Experiments find that SmCoO3 (orthorhombic, Pbnm setting) has a unit cell of a = 5.283 Å, b = 5.35 Å, c = 7.496 Å.